composition, source, density [g/cm³]
"Pb (commercially pure, relative density)", measured, 11